Measured properties

Ti (Im-3m, bcc, iodide Ti, purity >99.9%, Fe-55 tracer, for Fe, 1183 to 1468 K) by measurement -> diffusion prefactor D0 0.0078 cm²/s
Ag (Sb-124 tracer, trace amounts, for Sb, 922 to 1208 K) by measurement -> diffusion prefactor D0 0.29 cm²/s
Ag2S (polycrystal, α, for Ag, 473 to 673 K) by measurement -> diffusion prefactor D0 0.00028 cm²/s
Fe (for Mo, 1023 to 1148 K) by measurement -> diffusion prefactor D0 7800 cm²/s
LaNi5H6 (for H) by measurement -> diffusion prefactor D0 0.00032 cm²/s
SiO2 (amorphous, film, borosilicate glass source, N2, for B) by measurement -> diffusion prefactor D0 0.000738 cm²/s
Ti (γ, interdiffusion at 5 at.% U, for U, 1223 to 1348 K) by measurement -> diffusion prefactor D0 0.00046 cm²/s
CdSe (for Cd, 973 to 1273 K) by measurement -> diffusion prefactor D0 0.0016 cm²/s
Ge (Fd-3m, diamond, for Ge) by measurement -> diffusion prefactor D0 32 cm²/s
Fe (bcc, for O) by measurement -> diffusion prefactor D0 0.037 cm²/s
Si (low dopant concentration, below 1e18 cm-3, for B) by measurement -> diffusion prefactor D0 0.76 cm²/s
Al (for Cu, 594 to 928 K) by measurement -> diffusion prefactor D0 0.65 cm²/s
Cu (dilute, for Au, 1023 to 1273 K) by measurement -> diffusion prefactor D0 0.17 cm²/s
Ti (β, chemical diffusion, 0-10 at% V, for V, 1173 to 1573 K) by measurement -> diffusion prefactor D0 0.0125 cm²/s
Cu0.8Zn0.2 (α, chemical interdiffusion coefficient, for Zn, 973 to 1183 K) by measurement -> diffusion prefactor D0 0.36 cm²/s
Fe0.2Ni0.8 (γ, 0-0.1 wt% C, for C, 1123 to 1373 K) by measurement -> diffusion prefactor D0 0.68 cm²/s
NaCl (saturation value, fully associated complexes; simultaneous with Pb, for Cd, 620 to 842 K) by measurement -> diffusion prefactor D0 0.00357 cm²/s
Fe (δ, for C) by measurement -> diffusion prefactor D0 0.0127 cm²/s
Ti (Im-3m, β, above about 1200 C, for Mo) by measurement -> diffusion prefactor D0 3.6 cm²/s
Ti (β, bcc, high-temperature term of two-exponential fit, for Ti) by measurement -> diffusion prefactor D0 1.1 cm²/s
In (for In, 403 to 422 K) by measurement -> diffusion prefactor D0 8 cm²/s
Ti (polycrystal, β, high-energy term of two-exponential fit, for Sn, 1223 to 1873 K) by measurement -> diffusion prefactor D0 9.5 cm²/s
Nb0.1Ti0.9 (polycrystal, for Fe, 1123 to 1573 K) by measurement -> diffusion prefactor D0 0.0115 cm²/s
SiO2 (amorphous, film, dry oxide, high-dose implanted B, for B, 1323 to 1473 K) by measurement -> diffusion prefactor D0 968 cm²/s